As measured, ZnTe (cubic, 298 K) is found to have an elastic constant C12 of 40.78 GPa.

Sb (R-3m, α-As type) was studied experimentally, and its elastic constant C12 equals 32.2 GPa.

As measured, Li (175 K) is found to have an elastic constant C12 of 11.25 GPa.

CuGeO3 (300 K) was studied experimentally, and its elastic constant C12 equals 32.1 GPa.